Values from experiment

## MgCO3(H2O)3 (nesquehonite)
Measured results
monoclinic angle β: 90.45 °

## NaAlSi2O6 (jadeite)
Measured results
monoclinic angle β: 107.2 °

## Zr(PO4)(H2PO4)(H2O)2 (γ)
Measured results
monoclinic angle β: 98.7 °

## Y2Br3 (Gd2Cl3 type, possibly impurity stabilised)
Measured results
monoclinic angle β: 120.08 °

## AlBr3 (AlBr3 type, monoclinic)
Measured results
monoclinic angle β: 96 °

## MgHPO4(H2O)7 (phosphorrösslerite)
Measured results
monoclinic angle β: 95 °

## Sr3Bi2(SeO3)6(H2O)
Measured results
monoclinic angle β: 92.299 °

## Ag5Pb14Sb21S48 (fizelyite, monoclinic)
Measured results
monoclinic angle β: 90.401 °

## K2CO3 (monoclinic)
Measured results
monoclinic angle β: 98.66 °

## Na1.81FeFe(CN)6 (monoclinic, contains 12 wt% water)
Measured results
monoclinic angle β: 92.35 °

## AuBr3 (monoclinic)
Measured results
monoclinic angle β: 119.74 °

## FeWO4 (ferberite)
Measured results
monoclinic angle β: 90 °

## Sn9.52Bi10.96Se26 (monoclinic)
Measured results
monoclinic angle β: 98.78 °

## Na6Mg(SO4)4 (vanthoffite, 298 K)
Measured results
monoclinic angle β: 113.5 °

## Yb4Si2O7N2
Measured results
monoclinic angle β: 111.3 °

## TlYSe2 (monoclinic)
Measured results
monoclinic angle β: 110 °